Laboratory data

Researchers measured Mn3Ag0.8Co0.2N (Pm-3m, polycrystal, antiperovskite) and found that its Néel temperature is 321.4 K. Researchers measured KMnF3 and found that its Néel temperature is 88.3 K. Researchers measured Nb2Mn4O9 (powder) and found that its Néel temperature is 110 K. Researchers measured NaMn7O12 (ordering of square-planar A'-site Mn; B-site Mn orders separately at higher temperature) and found that its Néel temperature is 90 K.